- Na2Ga2GeS6 (orthorhombic): band gap (measured) 3.1 eV
- GaAs0.25Sb0.75 (polycrystal, optical, 300 K): band gap (measured) 0.68 eV